Reported measurements

Experiment gives ReO3 (cubic, from Hill average of single-crystal elastic constants, elastic, 300 K) a Debye temperature of 544.8 K. Experiment gives PbSe a Debye temperature of 138 K. Experiment gives Mn (I-43m, α) a Debye temperature of 390 K. Experiments find that Ta55Rh45 (amorphous, metallic glass) has a Debye temperature of 247 K. Experiment gives Ho a Debye temperature of 162 K. Experiments find that Zn (from specific heat between 1/2 and 3/4 of the Debye temperature, calorimetric) has a Debye temperature of 240 K. Experiments find that Cu (mostly from low-temperature calorimetry) has a Debye temperature of 343 K. Experiment gives Pb (bulk metal) a Debye temperature of 94 K. Experiment gives Cr (effective bulk value, high-energy LEED limit, diffraction) a Debye temperature of 440 K. Experiment gives Bi6Cu2Se3BrO6 (polycrystal, elastic) a Debye temperature of 233 K. Experiment gives AlAs (F-43m) a Debye temperature of 416 K. Experiment gives Y (effective value at T near half the Debye temperature, calorimetric) a Debye temperature of 230 K.